Experimental results

| compound | static permittivity, experimental |
|---|---|
| Ba10Ta7.28Ti0.9O30 (ceramic, microwave frequency) | 35 |
| CaNiSi2O6 (C2/c, ceramic, monoclinic C2/c, at 8-12 GHz, corrected for porosity) | 8.3 |
| (Bi0.5Na0.5)0.94Ba0.06TiO3 (ceramic, Ce-doped, eps33 at constant stress, poled) | 914 |
| Si3N4 (amorphous, film, 1750 A film deposited at 850 C from SiCl4/NH3) | 7.1 |
| LiNbO3 (clamped, along a) | 44.3 |
| C (diamond, at 1 MHz) | 5.2 |
| CaF2 (Fm-3m, fluorite) | 6.81 |
| ZrTiO4 (ceramic, microwave frequency) | 42 |
| InBr | 34.7 |
| GaN (film, wurtzite, from slope of pair energy versus reciprocal separation, low temperature) | 9.6 |
| CaMg(CO3)2 (R-3, dolomite, at 75 cm wavelength (about 400 MHz), in the basal plane) | 7.8 |
| GaAs (depletion layer of Schottky junction) | 12.9 |
| GaSb (300 K) | 15.2 |
| (K0.5Na0.5NbO3)0.995(CaTiO3)0.005 (ceramic, at 10 kHz, 97.8% dense) | 411 |
| SiO2 (at 30 MHz, 290 to 295 K) | 4.27 |
| Ba4La2.4267Sm6.5333Bi0.3733Ti18O54 (ceramic, microwave frequency) | 88.4 |